Reported measurements

Researchers measured SiC (hexagonal, optical absorption, 300 K) and found that its optical gap is 2.9 eV. Researchers measured ZnO (powder, micron-sized, annealed at 1200 C) and found that its optical gap is 3.19 eV. Researchers measured ZnO (P63mc, film, wurtzite, Al-doped, 3.4 at.% Al, optical transmission) and found that its optical gap is 3.3 eV. When Si (amorphous, film, hydrogenated a-Si:H, ultra-thin film) is measured, the optical gap is 1.8 eV. Researchers measured YTaO4 (luminescence excitation spectrum) and found that its optical gap is 5.2 eV. Researchers measured CdO (film, cubic, undoped film, from optical transmittance) and found that its optical gap is 2.45 eV. When WO3 (amorphous, film, anodic film, photocurrent spectroscopy) is measured, the optical gap is 3.05 eV. Researchers measured ZnO (film, deposited at 100 C, annealed at 500 C, spectroscopic ellipsometry) and found that its optical gap is 3.21 eV. When ZnO (film, direct, porous spray-pyrolysed film from zinc nitrate, Tauc plot) is measured, the optical gap is 3.12 eV. Researchers measured CdS (film, thermally evaporated on PET) and found that its optical gap is 2.41 eV. Researchers measured SnS (film, orthorhombic, SILAR film, particle size about 45 nm) and found that its optical gap is 1.63 eV. When Ag2In2SiS6 (200 K) is measured, the optical gap is 2.06 eV. When GeS (orthorhombic, approximate, indirect forbidden fit (cube-root law), optical absorption) is measured, the optical gap is 1.5 eV. When Ag3SbS3 (pyrargite, absorption edge, 300 K) is measured, the optical gap is 1.93 eV. When Sb2Se3 (film, approximate value) is measured, the optical gap is 1.2 eV. Researchers measured MoO3 (Pnma, film, α, orthorhombic, undoped, nanostructured, spray pyrolysis on glass, UV-Vis transmission) and found that its optical gap is 3.34 eV.